Q: What pressure derivative of the bulk modulus has been measured for TaSb2 (monoclinic, third-order Birch-Murnaghan fit)?
A: 6.

Q: What pressure derivative of the bulk modulus has been measured for Mg2SiO4 (Fd-3m, ringwoodite, adiabatic modulus, 298 K)?
A: 4.5.

Q: What pressure derivative of the bulk modulus has been measured for PbO (massicot)?
A: 18.

Task: give the experimental result for Mg0.88Fe0.12SiO3 (perovskite, isothermal, from equation-of-state fit to static compression data, 300 K).
Answer: pressure derivative of the bulk modulus 3.9

Q: What pressure derivative of the bulk modulus has been measured for NaI (isothermal)?
A: 4.2.

Q: What pressure derivative of the bulk modulus has been measured for Mg?
A: 4.8.

Q: What pressure derivative of the bulk modulus has been measured for Mg2SiO4 (Pnma, olivine, adiabatic modulus, Hill average, 298 K)?
A: 4.88.

Q: What pressure derivative of the bulk modulus has been measured for MgSiO3 (ilmenite)?
A: 5.6.

Q: What pressure derivative of the bulk modulus has been measured for Cr2SiO4 (Fddd, thenardite structure)?
A: 8.32.

Task: give the experimental result for Mo (300 K).
Answer: pressure derivative of the bulk modulus 4.5

Task: give the experimental result for Pb.
Answer: pressure derivative of the bulk modulus 4.87

Task: give the experimental result for K (isothermal).
Answer: pressure derivative of the bulk modulus 4.15

Task: give the experimental result for CePtSi2 (Cmcm, CeNiGe2 type).
Answer: pressure derivative of the bulk modulus 3

Q: What pressure derivative of the bulk modulus has been measured for PbTe (6-coordinated)?
A: 5.4.

Task: give the experimental result for C70 (rhh, 296 K).
Answer: pressure derivative of the bulk modulus 14

Q: What pressure derivative of the bulk modulus has been measured for RbF?
A: 5.5.

Q: What pressure derivative of the bulk modulus has been measured for Mg0.058Fe0.942O (Fm-3m, B1, isothermal, third-order Birch-Murnaghan fit with prior 3.8 ± 0.3, helium medium)?
A: 3.79.

Task: give the experimental result for In.
Answer: pressure derivative of the bulk modulus 5.2

Q: What pressure derivative of the bulk modulus has been measured for KCl (298 K)?
A: 5.373.

Task: give the experimental result for Li.
Answer: pressure derivative of the bulk modulus 3.51

Task: give the experimental result for NaCl (adiabatic modulus, isothermal pressure derivative, 300 K).
Answer: pressure derivative of the bulk modulus 5.27

Q: What pressure derivative of the bulk modulus has been measured for BN (t-BN)?
A: 11.4.

Task: give the experimental result for CuBr.
Answer: pressure derivative of the bulk modulus 4

Task: give the experimental result for CuBr (isothermal).
Answer: pressure derivative of the bulk modulus 2.9

Q: What pressure derivative of the bulk modulus has been measured for PbO (massicot, isothermal)?
A: 17.8.

Q: What pressure derivative of the bulk modulus has been measured for Fe0.601Si0.399 (α (bcc))?
A: 3.5.

Q: What pressure derivative of the bulk modulus has been measured for RbCl (260 K)?
A: 5.433.

Task: give the experimental result for NaCl (isothermal, 773 K).
Answer: pressure derivative of the bulk modulus 4.66

Q: What pressure derivative of the bulk modulus has been measured for Fe3C (cementite, ferromagnetic state, equation of state fit, 300 K)?
A: 4.8.

Q: What pressure derivative of the bulk modulus has been measured for CaS (isothermal, 298 K)?
A: 4.9.

Task: give the experimental result for MnTe2 (pyrite).
Answer: pressure derivative of the bulk modulus 12

Q: What pressure derivative of the bulk modulus has been measured for Ho2O3 (Ia-3, cubic C-type)?
A: 4.8.